Ca5(PO4)3F (P63/m, fluorapatite, calculated from X-ray cell) | lab-measured | density 3.201 g/cm³
MgHAsO4(H2O)7 (monoclinic, 288 K) | lab-measured | density 1.943 g/cm³
Pb2U5O17(H2O)4 (Pnma, curite) | lab-measured | density 7.37 g/cm³
ZnO (P63mc, wurtzite, 300 K) | lab-measured | density 5.7 g/cm³
Kr (solid, at the melting point, 116 K) | lab-measured | density 2.82 g/cm³
XeO3 (solid, orthorhombic) | lab-measured | density 4.6 g/cm³
Lu (293 K) | lab-measured | density 9.839 g/cm³
Cu0.9519Al0.0481 (298 K) | lab-measured | density 8.6479 g/cm³
Sb (300 K) | lab-measured | density 6.69 g/cm³
Al2SiO4F1.962(OH)0.038 (topaz) | lab-measured | density 3.565 g/cm³
Ga2O3 (amorphous, film, as-deposited by plasma-enhanced ALD) | lab-measured | density 5.3 g/cm³
CaCO3 (Pnma, aragonite, specific gravity relative to water) | lab-measured | density 2.9 g/cm³